Measured properties

According to lab measurements, Pt5Se4 (298 K) has a formation enthalpy of -58 kcal/mol.